Measured properties

As measured, Sn (for Sn, in the basal plane, 455 to 500 K) is found to have an activation energy of diffusion of 108 kJ/mol.

Ni3Al (for V) was studied experimentally, and its activation energy of diffusion equals 467 kJ/mol.